Reported measurements

- Ti4AlN2.9 (413 MAX phase, calorimetric): Debye temperature (measured) 775 K
- La (β): Debye temperature (measured) 147 K
- SmS (black phase, calorimetric): Debye temperature (measured) 247 K
- RbI (Fm-3m, rock salt, Hill average of measured single-crystal constants, elastic, 295 K): Debye temperature (measured) 107.3 K
- Ba (low-temperature limit, T to 0 K, calorimetric): Debye temperature (measured) 110.5 K
- LiCl (Fm-3m, NaCl structure, near 0 K, elastic, 0 K): Debye temperature (measured) 429 K
- Fe0.65Ni0.35 (calorimetric, 293 K): Debye temperature (measured) 400 K
- AlAs (cubic, 300 K): Debye temperature (measured) 417 K
- CuInTe2 (I-42d, chalcopyrite): Debye temperature (measured) 167 K
- Kr (solid, low-temperature limit, approximate): Debye temperature (measured) 72 K
- Cd (polycrystal, from polycrystalline elastic constants, isotropic averaging, elastic): Debye temperature (measured) 168 K
- C (Fd-3m, diamond): Debye temperature (measured) 2220 K
- SrAuSi3 (I4mm, polycrystal, BaNiSn3 type, calorimetric): Debye temperature (measured) 410 K
- K: Debye temperature (measured) 99.4 K
- Cu (resistivity): Debye temperature (measured) 333 K
- K4Co7O14 (K-ordered phase, calorimetric): Debye temperature (measured) 404 K
- Sr8Ga16Ge30 (powder, clathrate, diffraction): Debye temperature (measured) 313 K
- Ni (derived from measured sound speeds, elastic): Debye temperature (measured) 443 K
- KCl (approximate): Debye temperature (measured) 230 K
- Au (fcc): Debye temperature (measured) 170 K
- Pb (Bloch-Gruneisen resistive temperature, room-temperature value, resistivity, 293 K): Debye temperature (measured) 85 K
- Ne (solid, fit where Cv is about half the Dulong-Petit value, calorimetric): Debye temperature (measured) 63 K
- Ag (from elastic constants at ordinary temperatures, elastic): Debye temperature (measured) 220 K
- Mo (from low-temperature heat capacity, calorimetric): Debye temperature (measured) 450 K